Values from experiment

compound, source, Curie temperature [K]
"La0.945Mn0.945O3 (16O sample, cation-deficient)", experimental, 255
"HoMo6S8 (Chevrel, superconductivity destroyed below this temperature)", experimental, 0.65